The gap of CeIr2Si2 is 0 eV, as it is metallic.

CeOs2 has a gap of 0 eV. It is a metal.

Ce3Al11 has no gap: it is a metal.

Cerium metal is a metallic conductor, and has no gap.

The gap in Rb2CdP2Se6 amounts to 2.58 eV.

Cadmium silicon diphosphide (CdSiP2) is known to have a gap of 2.2 eV.